Experimental results

Q: What unit cell has been measured for HgBa2Ca3Cu4O10 (Hg-1234, annealed in oxygen flow at 300 C, underdoped)?
A: a = 3.852 Å, c = 19.009 Å.